Reported measurements

As measured, CaAl2Si2O8 (anorthite, 1830 K) is found to have a heat of fusion of 133 kJ/mol.

Ca was studied experimentally, and its heat of fusion equals 8.6 kJ/mol.

As measured, CsH is found to have a heat of fusion of 15 kJ/mol.

SiO2 (cristobalite) was studied experimentally, and its heat of fusion equals 9.6 kJ/mol.